composition & method & unit cell \\
\hline
MoC0.48 (P63/mmc, β-Mo2C, L'3 hcp) & experiment & a = 3.003 Å, c = 4.729 Å \\